Be5Os is a metal, with no band gap. Strontium monoxide is known to have a band gap of about 5.8 eV.